Measured properties

| formula | hole mobility [cm²/(V s)], measured |
|---|---|
| PbTe (1.7e+19 carriers per cm³, p-type, carrier density from 77 K Hall coefficient, Hall, 296 K) | 871 |
| CuI (film, 1e+20 carriers per cm³, p-type, spray pyrolysis film, Hall) | 4 |
| GaP (300 K) | 135 |
| IrSb3 (skutterudite, 1173 K) | 220 |
| GaAs (2.3e+16 carriers per cm³, p-type, neutron transmutation doped, compensated, annealed 830 C, Hall, 298 K) | 360 |
| Si (doping 1e14 cm-3, 300 K) | 450 |
| SnS (orthorhombic, 300 K) | 90 |
| Ga0.47In0.53As (film, p-type, Mn-doped, MBE layer, maximum reported, hole concentration below 1e17 cm-3) | 170 |
| Hg0.69Cd0.31Te (film, 1.2e+17 carriers per cm³, p-type, As-doped, 500 C preanneal and 200 C Hg-saturated anneal, Hall, 77 K) | 292 |
| CdS (hexagonal, drift) | 50 |
| MnTe (1e+18 carriers per cm³, p-type, hole density as measured at 77 K, 77 K) | 100 |
| GaN (film, Mg-doped p-type, deuterated and reactivated at 850 C, peak mobility, Hall, 205 K) | 9.2 |
| Ga2Se3 (α, p-type, 300 K) | 10 |
| GaAs (film, 3.3e+15 carriers per cm³, p-type, not intentionally doped, Hall, 77 K) | 3300 |
| GaAs (light doping, 1e14 cm-3, 298 K) | 400 |
| PbSe (largest measured, nearly pure, 300 K) | 900 |